Measured properties

| formula | heat capacity [J/(mol K)], measured |
|---|---|
| S (rhombic α) | 23 |
| Al (mean specific heat) | 24.3 |
| Sr (298 K) | 26.8 |
| Na (293 K) | 27.9 |
| Cu (300 K) | 24.45 |
| Zn (293 K) | 24.6 |
| Zr (mean over temperature range, 273 to 373 K) | 25.5 |
| Mg (P63/mmc, hcp, mean over range, 273 to 373 K) | 25.4 |
| AlN (99.999% pure, 300 K) | 29.08 |
| SiS2 | 77 |
| P (red, 273 K) | 20.75 |
| Al (298 K) | 24.25 |
| PbCO3 (cerussite) | 90.5 |
| Re (listed as c_v, 293 K) | 25.5 |
| Mn (273 to 373 K) | 25.3 |
| K2SnBr6 (298 K) | 246 |
| Sc (hexagonal) | 25.52 |
| S | 24.6 |
| Ag (1858 data) | 25.7 |
| Au | 26.39 |
| Cu (electrolytic, 298 K) | 24.5 |
| Y (293 K) | 26.43 |
| TiC (corrected for impurities, 294.9 K) | 33.4 |
| Co (298 K) | 25.57 |